Values from experiment

Task: give the experimental result for Si (high-purity specimen, 300 K).
Answer: thermal conductivity 1.48 W/(cm K)

Task: give the experimental result for Ti (1400 K).
Answer: thermal conductivity 0.236 W/(cm K)

Task: give the experimental result for In0.5Ga0.5Sb (n-type, 300 K).
Answer: thermal conductivity 0.055 W/(cm K)

Task: give the experimental result for Au.
Answer: thermal conductivity 2.913 W/(cm K)

Task: give the experimental result for Ir (4.2 K).
Answer: thermal conductivity 5.45 W/(cm K)

Task: give the experimental result for BeO (approximate).
Answer: thermal conductivity 2.5 W/(cm K)

Q: What thermal conductivity has been measured for SiO2 (amorphous, film, thermally grown oxide)?
A: 0.0138 W/(cm K).

Task: give the experimental result for ThO2 (ceramic, hot pressed, bulk density 9.58 g/cm3, platinum alloy glaze, 379 K).
Answer: thermal conductivity 0.118 W/(cm K)

Task: give the experimental result for As (polycrystal, gray, provisional value, 298.2 K).
Answer: thermal conductivity 0.502 W/(cm K)

Q: What thermal conductivity has been measured for MgAl2O4 (ceramic, spinel, not fully dense, bulk density 3.27 g/cm3, 998.2 K)?
A: 0.0653 W/(cm K).

Task: give the experimental result for B12As2 (rhombohedral, averaged over crystal directions, 390 K).
Answer: thermal conductivity 0.92 W/(cm K)

Q: What thermal conductivity has been measured for UN (ceramic, 95 to 98% dense, hot pressed, 1333.2 K)?
A: 0.214 W/(cm K).